Sb2Se3 (orthorhombic, direct, approximate) | experimental | band gap 1.0 eV
LaCoO3 (perovskite, approximate value) | experimental | band gap 0.8 eV